{"formula": "ZnO (bulk)", "source": "measured", "piezoelectric coefficient e15 [C/m²]": -0.48}
{"formula": "PbTiO3 (ceramic, tetragonal, lightly doped ceramic, includes extrinsic contributions)", "source": "measured", "piezoelectric coefficient e15 [C/m²]": 2.96}
{"formula": "BaTiO3 (ceramic, poled, low signal, 298 K)", "source": "measured", "piezoelectric coefficient e15 [C/m²]": 11.4}
{"formula": "KNbO3 (orthorhombic perovskite, polar axis c, 295 K)", "source": "measured", "piezoelectric coefficient e15 [C/m²]": 5.16}